composition & method & hyperfine field [T] \\
\hline
Li0.5Fe2.5O4 (spinel, A-site, for Fe, 300 K) & experiment & 50.1 \\
Gd2Fe14C (8j1 site, for Fe, 4.2 K) & experiment & 31.4 \\
Co (fcc, for Co, 0 K) & experiment & 21.73 \\
Fe3O4 (site with isomer shift 0.63 mm/s, for Fe) & experiment & 45.5 \\
CoGaFeO4 (Fd-3m, spinel, octahedral B site, mean value, zero applied field, low temperature, for Fe) & experiment & 53.3 \\
Fe0.81Ga0.19 (D0_3, mean field, intermediate site with Fe neighbours replacing Ga, for Fe, 298 K) & experiment & 25.8 \\
Fe3O4 (magnetite, A-site, natural magnetite, no applied field, for Fe, 300 K) & experiment & 48.9 \\
GdCo4B (B site, for B, 4.2 K) & experiment & 1.02 \\
GeV4S8 (lowest-field of three V sites, for V, 1.4 K) & experiment & 1.9 \\
CoGa1.2Fe0.8O4 (Fd-3m, spinel, A site, mean, zero applied field, low temperature, for Fe) & experiment & 49 \\
BaFe11.5Mn0.5O19 (powder, hexaferrite, 12k site, for Fe, 300 K) & experiment & 41 \\
Fe2.34Mg0.49O4 (powder, maghemite, tetrahedral A site, for Fe, 20 K) & experiment & 50.5 \\
Fe (dilute impurity in iron host, for Er) & experiment & 768 \\
Rb2Fe0.02Co0.98F4 (for Fe, 4.2 K) & experiment & 27.4 \\
Ti0.85Fe0.15O2 (P42/mnm, polycrystal, rutile, sextet 1 of three, for Fe, 4.3 K) & experiment & 21.4 \\
MgFe2O4 (spinel, tetrahedral site, formed in olivine heated 70 h at 1200 °C, for Fe, 298 K) & experiment & 46.4 \\
(NH4)2FeF5 (Pbcn, α, for Fe, 4.2 K) & experiment & 36 \\
Fe2O3 (powder, α (hematite), residual phase in ZnO+10 at.% Fe2O3 ball-milled 16 h, for Fe, 298 K) & experiment & 51.4 \\
FeNi (P4/mmm, L1_0, ordered equiatomic alloy, meteorite sample, for Fe, 298 K) & experiment & 28.5 \\
Fe (at W impurity sites, 0.5-5% W in iron, for W) & experiment & 70.8 \\
EuSe (ferrimagnetic NNS spin structure, for Eu) & experiment & 29.35 \\
Dy2Fe23B3 (16c site, sample listed as amorphous, for Fe, 298 K) & experiment & 28.75 \\
FeCl3 (low-temperature saturation value, for Fe) & experiment & 47 \\
CuFeO2 (polycrystal, delafossite, for Fe, 4.4 K) & experiment & 52 \\
La2Fe14B (4f site, for La, NMR, 4.2 K) & experiment & 36.1 \\
(NH4)2IrCl6 (for Ir, 1.42 K) & experiment & 40.8 \\
Fe27Pd73 (disordered alloy, for Fe, 298 K) & experiment & 27.8 \\
CeCo3.6Fe0.4B (6i site, first of two environments, for Co, 4.2 K) & experiment & 3.4 \\
Fe2O3 (R-3c, hematite, corrosion product in mixed deposit, for Fe, 300 K) & experiment & 51.29 \\
Y3Fe5O12 (Ia-3d, powder, garnet, tetrahedral 24(d) site, for Fe, 298 K) & experiment & 39.6 \\
CuFe0.965Ga0.035O2 (sextet with spins 26° from c-axis, for Fe, 4.2 K) & experiment & 49.7 \\
Ni0.25Zn0.75Fe2O4 (spinel, B-site, approximate, for Fe, 4.2 K) & experiment & 51.5 \\